Values from experiment

composition, source, hyperfine field [kOe]
"CaTi0.20Fe0.80O2.60 (octahedral O1 site, for Fe, 4.2 K)", measured, 530
"Fe2Zr (Fd-3m, cubic Laves, for Fe, 298 K)", measured, 190